[experimental] Pr2Fe14B (8j2 site, for Fe, 298 K): hyperfine field = 33.6 T
[experimental] Fe (for Fe, 77 K): hyperfine field = 33.8 T
[experimental] CuO (approximate value, antiferromagnetic state, for Cu, 77 K): hyperfine field = 12 T
[experimental] Ni (fcc, dilute 111Cd impurity on undisturbed substitutional site, for Cd): hyperfine field = 7.1 T
[experimental] FeOOH (akaganeite (β), third of three sextets, for Fe, 77 K): hyperfine field = 43.7 T
[experimental] Fe16N2 (α'', site I' (second Fe neighbour of N), in aged Fe-N martensite, for Fe): hyperfine field = 31.4 T
[experimental] BaFe12O19 (powder, hexaferrite, 4f2 site, for Fe, 300 K): hyperfine field = 51.6 T
[experimental] Fe2O3 (R-3c, hematite, corundum type, approximate, for Fe, 80 K): hyperfine field = 54 T
[experimental] Fe0.5TiS2 (for Fe): hyperfine field = 3 T
[experimental] Y3Fe5O12 (Ia-3d, garnet, octahedral a site, minority orientation (intensity 1 of 3:1:6), for Fe, 300 K): hyperfine field = 48.4 T
[experimental] Sr2FeReO6 (powder, mean of magnetic component, for Fe, 298 K): hyperfine field = 43.7 T
[experimental] Nd2Fe11.96Si2.04B (4c site, for Fe, 85 K): hyperfine field = 17.9 T
[experimental] Co (119Sn probe in Co host, for Sn, 100 K): hyperfine field = 2.05 T
[experimental] NiFe2O4 (Fd-3m, inverse spinel, B site (octahedral), bulk, for Fe, 4.2 K): hyperfine field = 54.8 T
[experimental] Gd3Fe5O12 (Ia-3d, polycrystal, garnet, octahedral a site, for Fe, 298 K): hyperfine field = 49.2 T
[experimental] FeBr2 (low-temperature saturation value, for Fe): hyperfine field = 3 T
[experimental] Y3Fe5O12 (garnet, octahedral B site, for Fe): hyperfine field = 55 T
[experimental] Nd (hexagonal site, for Nd): hyperfine field = 329 T
[experimental] Fe3O4 (magnetite, higher-field sextet of two, natural partially oxidized sample, for Fe, 298 K): hyperfine field = 49.3 T
[experimental] FeO(OH) (feroxyhite (delta'), sextet S2, for Fe, 4 K): hyperfine field = 50.8 T
[experimental] Fe1.80Sn0.20O3 (powder, corundum-related alpha-Fe2O3 type, sextet characteristic of undoped alpha-Fe2O3, ca. 60% of spectrum, for Fe, 298 K): hyperfine field = 51.1 T
[experimental] Fe3P (powder, tetragonal, FeIII site, first component, ball-milled multiphase powder, for Fe): hyperfine field = 22.4 T
[experimental] Fe (film, fcc, 5 monolayer thick (001) film on fcc Cu(001), for Fe): hyperfine field = 28.5 T
[experimental] Fe (α (bcc), residual α-Fe in deuterium-loaded sample, for Fe, 4.2 K): hyperfine field = 33.7 T